Experimental results

## GeSe4 (amorphous)
Experimental results
density: 4.37 g/cm³

## KBr (1003 K)
Experimental results
density: 2.465 g/cm³

## NH4Ga(SO4)2(H2O)12 (alum)
Experimental results
density: 1.77 g/cm³

## V2S3 (specific gravity)
Experimental results
density: 4.7 g/cm³

## Gd (hcp, 293 K)
Experimental results
density: 7.86 g/cm³

## ZrB2 (hexagonal)
Experimental results
density: 6.12 g/cm³

## YB6
Experimental results
density: 3.723 g/cm³

## SnS2 (P-3m1, berndtite, synthetic)
Experimental results
density: 4.5 g/cm³

## ErMnO3 (P63cm, hexagonal)
Experimental results
density: 7.282 g/cm³

## PbCO3 (cerussite)
Experimental results
density: 6.4 g/cm³

## SiO2 (cristobalite, made from quartz glass, 298 K)
Experimental results
density: 2.33 g/cm³

## Cu6WSnS8 (cubic, calculated from X-ray cell)
Experimental results
density: 4.917 g/cm³